Experiment gives AlN (hexagonal, 1073 K) a unit cell of a = 3.124 Å, c = 4.996 Å.
Experiments find that Bi4(Ti0.97Fe0.03)3O12 (ceramic, orthorhombic) has a unit cell of a = 5.443 Å, b = 5.412 Å, c = 32.83 Å.
Experiments find that OsS2 (Pa-3, erlichmanite, approximate value) has a unit cell of a = 5.62 Å.
Experiment gives CuAlTe2 a unit cell of a = 5.93 Å.
Experiments find that HfGeSe (tetragonal) has a unit cell of a = 3.69 Å, c = 8.2 Å.
Experiments find that Na2MnGe2Se6 (tetragonal) has a unit cell of a = 7.772 Å, c = 19.077 Å.
Experiments find that KGeON (wurtzite-related) has a unit cell of a = 5.738 Å, b = 8.053 Å, c = 5.217 Å.
Experiment gives Ca1.5Mg1.5Ni9 (R-3m, PuNi3 type) a unit cell of a = 4.922 Å, c = 23.798 Å.
Experiments find that Pb2UO2(TeO3)3 has a unit cell of a = 11.605 Å, b = 13.389 Å, c = 6.981 Å.
Experiment gives La1.2Sr1.6Ca0.2Mn2O7 a unit cell of a = 3.871 Å, c = 20.076 Å.
Experiment gives Ca4Er6(SiO4)6(OH)2 (P63/m, apatite) a unit cell of a = 9.38 Å, c = 6.78 Å.
Experiments find that Li80Ba39N9 (I-42m, 293 K) has a unit cell of a = 16.076 Å, c = 32.267 Å.
Experiments find that CaAl2Si2O8(H2O)4 (gismondite, 15 K) has a unit cell of a = 10.011 Å, b = 10.614 Å, c = 9.853 Å.
Experiments find that Ta2AlC has a unit cell of a = 3.07 Å, c = 13.8 Å.
Experiment gives TlMnCl3 (tetragonal perovskite) a unit cell of a = 5.02 Å, c = 5.04 Å.
Experiment gives BaAl2Si2O8 (paracelsian, natural crystal, monoclinic, pseudo-orthorhombic) a unit cell of a = 9.08 Å, b = 9.58 Å, c = 8.58 Å.
Experiments find that RbTmO2 (R-3m, α-NaFeO2 type) has a unit cell of a = 3.44 Å, c = 19.4 Å.
Experiment gives Ba3Tm4O9 (R3) a unit cell of a = 6.056 Å, c = 24.957 Å.
Experiments find that InSe (rhombohedral) has a unit cell of c = 24.85 Å.
Experiment gives TiN0.71 (Fm-3m, rock-salt (NaCl type), 41.52 at.% N, 298 K) a unit cell of a = 4.226 Å.
Experiments find that Ho2O2SO4 (powder, orthorhombic) has a unit cell of a = 4.142 Å.
Experiment gives Y6Fe23 (Fm-3m, Th6Mn23 type) a unit cell of a = 12.1 Å.
Experiment gives Y2BaCuO5 a unit cell of a = 7.123 Å, b = 12.163 Å, c = 5.649 Å.
Experiment gives Ni2.62Ti0.69O4 (Fd-3m, powder, defect spinel) a unit cell of a = 8.342 Å.